## Mo2Ni6P3 (orthorhombic)
Measured results
unit cell: a = 12.94 Å, b = 3.568 Å, c = 5.911 Å

## SrHBr (P4/nmm, PbFCl type)
Measured results
unit cell: a = 4.246 Å, c = 7.276 Å

## CdO (Fm-3m, NaCl type, slightly oxygen-deficient, about CdO0.995)
Measured results
unit cell: a = 4.695 Å

## Ti2Fe
Measured results
unit cell: a = 11.33 Å

## K7V5W8O40(H2O)12 (P-43m)
Measured results
unit cell: a = 10.62 Å

## TiO (β, cF180)
Measured results
unit cell: a = 12.54 Å

## Cu2GeSe3 (tetragonal)
Measured results
unit cell: a = 5.578 Å

## C (P63/mmc, graphite 2H)
Measured results
unit cell: a = 2.464 Å, c = 6.736 Å

## MgAl2O4 (spinel)
Measured results
unit cell: a = 8.08 Å

## Ba0.9925Er0.0075TiO3 (P4mm, ceramic, tetragonal perovskite, 298 K)
Measured results
unit cell: a = 3.994 Å, c = 4.036 Å

## NdFe12B6 (R-3m, rhombohedral)
Measured results
unit cell: a = 9.61 Å, c = 7.54 Å

## Ca(H2PO4)2 (triclinic)
Measured results
unit cell: a = 5.55 Å, b = 7.6 Å, c = 9.07 Å